Experimental results

formula & method & defect level below the conduction band [eV] \\
\hline
GaAs (F-43m, zincblende, donor, for Si) & experiment & 0.00581 \\
Ga0.51In0.49P (film, deep donor, electron trap, thermal activation energy, for P vacancy, 220 to 350 K) & experiment & 0.28 \\